Experimental results

compound, source, Néel temperature [°C]
Ni2MnAl, measured, 80
"Fe2O3 (R-3c, hematite, paramagnetic above; weakly ferromagnetic at room temperature)", measured, 677
MnGeN2 (approximate), measured, 175
Ho, measured, -143
"FeOOH (α, goethite)", measured, 120
"Fe2O3 (hematite, more precise later experiments)", measured, 696
"Fe2O3 (R-3c, α (haematite), parasitic ferromagnetism; printed as Curie temperature)", measured, 675
"Mn1.03Pd0.97 (P4/mmm, CuAuI type)", measured, 490
"Mn0.80Pd1.20 (P4/mmm, CuAuI type)", measured, 340